Values from experiment

K2Mo6Se6 (P63/m) by measurement -> unit cell c = 4.501 Å
BH3NH3 (I4mm, tetragonal) by measurement -> unit cell a = 5.26 Å, c = 5.05 Å